Laboratory data

composition	Poisson's ratio (lab-measured)
BaTiO3	0.36
SiO2 (amorphous, synthetic quartz glass)	0.16
ZrO2 (ceramic, cubic, cubic form)	0.32
As2S3 (amorphous, glass)	0.305
LiF (polycrystal, cubic, 293 K)	0.21
BN (hexagonal (h-BN))	0.3
W (Im-3m, bcc, 293 K)	0.284
Pt	0.397